Reported measurements

- RbH2AsO4 (tetragonal): elastic constant C12 (experimental) -18.9 GPa
- (ZrO2)0.8448(Y2O3)0.1552 (cubic, 673 K): elastic constant C12 (experimental) 105 GPa
- Ca1.44Mg0.84Fe0.69Mn0.03Al2Si3O12 (garnet, 298 K): elastic constant C12 (experimental) 100.4 GPa
- Ag0.98Cd0.02: elastic constant C12 (experimental) 91.3 GPa
- Al4SiO8 (mullite, 298 K): elastic constant C12 (experimental) 103.1 GPa
- TeO2 (tetragonal, 298 K): elastic constant C12 (experimental) 48.6 GPa
- C (cubic): elastic constant C12 (experimental) 124 GPa
- Mg0.75Fe0.36Al1.90O4 (Fd-3m, pleonaste, spinel, 298 K): elastic constant C12 (experimental) 163.3 GPa
- Al2O3 (sapphire, 298 K): elastic constant C12 (experimental) 166.9 GPa
- HgIn2Te4 (I-42m, defect stannite, 77 K or room temperature): elastic constant C12 (experimental) 25.4 GPa
- Si (cubic, 298 K): elastic constant C12 (experimental) 63.9 GPa
- Pb5(GeO4)(VO4)2 (hexagonal, 293 K): elastic constant C12 (experimental) 21 GPa
- InSb (F-43m, zincblende, adiabatic, 298 K): elastic constant C12 (experimental) 36.49 GPa
- Cu (500 K): elastic constant C12 (experimental) 118.5 GPa
- PbMg0.2233Nb0.4467Ti0.33O3 (poled, small signal, laboratory grade): elastic constant C12 (experimental) 103 GPa
- Au (fcc, 298 K): elastic constant C12 (experimental) 163.1 GPa